- Ru0.47Zr0.53 (Pm-3m, film, B2 (CsCl type), as-deposited by cosputtering at 400 C, RuZr phase dominant, 1.8 nm composition modulation, 298 K): nanoindentation hardness (measured) 11 GPa
- Au (film, electrodeposit from sulfite bath with hardening additive, 298 K): nanoindentation hardness (measured) 1.9 GPa
- Si (N-doped Czochralski, Lo-Hi annealed, denuded zone in cross-section, 400 uN load): nanoindentation hardness (measured) 12 GPa
- Ce0.45Nd0.45Fe3.5Co0.5Sb12 (polycrystal, skutterudite, hot-pressed): nanoindentation hardness (measured) 5.6 GPa
- Si: nanoindentation hardness (measured) 13 GPa
- InP (F-43m, (100) face, zincblende, 298 K): nanoindentation hardness (measured) 7.5 GPa
- VN (film, fcc, NaCl type, sputtered film with minor tetragonal V5N, 44.4 nm grains, 298 K): nanoindentation hardness (measured) 20 GPa
- TiN (film, 0.29 um thick coating): nanoindentation hardness (measured) 25 GPa
- SiO2 (film, 2000 nm thick film): nanoindentation hardness (measured) 10 GPa
- Cu (film, coating on silicon wafer, 298 K): nanoindentation hardness (measured) 0.87 GPa
- SiO2 (film, 500 nm thick film): nanoindentation hardness (measured) 12 GPa
- Al2O3 (corrected for elastic deformation of diamond indenter): nanoindentation hardness (measured) 24 GPa
- Ti2AlC (polycrystal, bulk, grain size 25-50 um): nanoindentation hardness (measured) 8.2 GPa
- SrTiO3 ((001) face, polished surface, maximum load 500 uN, contact depth about 40 nm): nanoindentation hardness (measured) 14 GPa
- Ca5(PO4)3OH (film, hydroxyapatite, nanocrystalline, (002) texture, on Ti blasted with 250-320 um grit): nanoindentation hardness (measured) 12 GPa
- Bi2Te3 (polycrystal, commercial n-type textured ingot, out-of-plane direction, 5 mN load): nanoindentation hardness (measured) 1.1 GPa
- C (film, approximate; laser-deposited hard carbon film, mixed sp2/sp3): nanoindentation hardness (measured) 80 GPa
- Si (film, undoped polycrystalline film): nanoindentation hardness (measured) 12 GPa
- KH2PO4 ((001) face, 298 K): nanoindentation hardness (measured) 1.8 GPa
- CaCO3 (vaterite, biogenic, carp asteriscus): nanoindentation hardness (measured) 3.2 GPa
- Ta (433.8 K): nanoindentation hardness (measured) 1 GPa
- TiNi (polycrystal, superelastic alloy, averaged over loading rates, 298 K): nanoindentation hardness (measured) 3.2 GPa
- Bi2Se3 (film): nanoindentation hardness (measured) 1.8 GPa
- Si ((100) face, 298 K): nanoindentation hardness (measured) 12 GPa